Laboratory data

| composition | bulk modulus [GPa], experimental |
|---|---|
| InAs (77 K) | 62.1 |
| Ce0.9Lu0.1O1.95 (Fm-3m, powder, fluorite) | 172 |
| Al2O3 (R-3c, corundum type, ruby, 0.05 mol% Cr, 300 K) | 253 |
| WC (ceramic, hot-pressed, 2.8 wt% W2C, about 1% porosity) | 383 |
| S | 8.8 |
| Fe2SiO4 (Fd-3m, spinel (ringwoodite), anhydrous, K' fixed at 4.8) | 207 |
| Fe | 157.89 |
| Al2SiO5 (P-1, kyanite, isothermal, K' fixed at 4) | 193 |
| ZrN (Fm-3m, rock salt, from single-crystal elastic constants) | 216 |
| Ge | 73.3 |
| SrCl2 (Fm-3m, fluorite, isothermal, 300 K) | 37.04 |
| Mg65Cu25Y10 (amorphous) | 48.8 |